Reported measurements

formula, source, Young's modulus [GPa]
Fe (973 K), measured, 147.1
"Al (polycrystal, 99% pure, annealed)", measured, 70
"Si3N4 (amorphous, film, LPCVD)", measured, 288
"Al2O3 (whisker, along its axis)", measured, 425.3
Dy (hcp), measured, 63.1
"Pd (polycrystal, cast rod)", measured, 112.58
"Si3N4 (hexagonal, whisker, tensile modulus)", measured, 380
"(ZrO2)0.97(Y2O3)0.03 (ceramic, hot isostatically pressed, density 6.045 g/cm3)", measured, 214
Ta (1273 K), measured, 151.6
"Nb (Im-3m, bcc)", measured, 113
"Si (film, polycrystalline silicon)", measured, 160
"Cu50Ti50 (amorphous, metallic glass)", measured, 98.6
Au (typical value), measured, 80
Sn (300 K), measured, 44.1
"SiO2 (amorphous, 298 K)", measured, 75.1
"Al (polycrystal, commercial EC grade wire, about 99.6% Al)", measured, 68.9
"Rh (99% purity, 293 K)", measured, 386
"Al2O3 (density 3900 kg/m3, read from graph, 298 K)", measured, 377
"MgO (ceramic, periclase, dense technical ceramic)", measured, 250
"Al (film, 0.51 um thick, 296 K)", measured, 80.9
Pt (fcc), measured, 173
Ni (electrodeposit), measured, 207
"In (face-centered tetragonal, 298 K)", measured, 11
"GaSb (F-43m, sphalerite)", measured, 76
"C (amorphous, film, filtered cathodic arc DLC, 100 nm on Si, 0.2 mN load, 298 K)", measured, 280
Al (approximate rounded value), measured, 70
Au (maximum over crystal directions), measured, 110
ThO2 (1273 K), measured, 201
"Mo (Im-3m, bcc, approximate)", measured, 340
"BN (ceramic, hexagonal, hot-pressed, perpendicular to pressing direction, 623 K)", measured, 22.1
"Cu (polycrystal, commercial-purity copper C12300, 588.7 K)", measured, 104
"Al2O3 (sapphire, typical value)", measured, 400